Values from experiment

Researchers measured Fe10S11 (intermediate pyrrhotite 11C, orthorhombic) and found that its unit cell is a = 6.89 Å, b = 11.95 Å, c = 63.18 Å. When HgPtF6 (R-3, LiSbF6 type) is measured, the unit cell is a = 5.132 Å. Researchers measured GaNd (CrB type) and found that its unit cell is a = 4.421 Å, b = 11.22 Å, c = 4.17 Å. Researchers measured Sm6MnGe2S14 (hexagonal) and found that its unit cell is a = 10.03 Å. When TmNiGe3 (SmNiGe3 type) is measured, the unit cell is a = 21.372 Å, b = 4.019 Å, c = 4.003 Å. When Po (simple cubic, 263 K) is measured, the unit cell is a = 3.345 Å. When Ba3ZnTa2O9 (ceramic, perovskite) is measured, the unit cell is a = 5.787 Å, c = 7.087 Å. Researchers measured SrCl2 (cubic) and found that its unit cell is a = 6.994 Å. Researchers measured MgCl2 (R-3m, CdCl2 type) and found that its unit cell is c = 17.67 Å. Researchers measured Nb (293 K) and found that its unit cell is a = 3.3 Å. Researchers measured KMg3AlSi3O10(OH)2 (phlogopite 2M) and found that its unit cell is a = 5.347 Å, b = 9.227 Å, c = 20.252 Å. Researchers measured Sr (Im-3m, β, bcc, phase stable above 547 C) and found that its unit cell is a = 4.87 Å. When CrFe (tP30) is measured, the unit cell is a = 8.8 Å. When ZrS1.6Se0.4 (hexagonal) is measured, the unit cell is a = 3.677 Å, c = 5.894 Å. Researchers measured Ca0.304Gd0.044Cd0.174U0.116Ce0.304Pu0.058PO4 (ceramic, monazite, nominal composition) and found that its unit cell is a = 6.72 Å, b = 6.965 Å, c = 6.42 Å. When CuAu (P4/mmm, tetraauricupride) is measured, the unit cell is a = 3.98 Å.